Values from experiment

As measured, SiC (ceramic, substrate ceramic, 298 to 573 K) is found to have a linear thermal expansion coefficient of 3.7 10⁻⁶/K.
As measured, Gd2Zr2O7 (1473 K) is found to have a linear thermal expansion coefficient of 11.6 10⁻⁶/K.